Reported measurements

According to lab measurements, NaHg2O2I (for Hg-O) has a bond length of 2.03 Å.
In the laboratory, KH2PO4 (Fdd2, low-temperature orthorhombic, P-O to oxygen without H, for P-O, 77 K) shows a bond length of 1.508 Å.